Experimental results

According to lab measurements, In2Se3 (hexagonal) has a standard entropy of 195 J/(mol K).